Measurements on CoUO4 yield a Néel temperature of 12 K. By experiment, one obtains for Nd (P63/mmc, α, double c.p.h., ordinary) a Néel temperature of 8 K.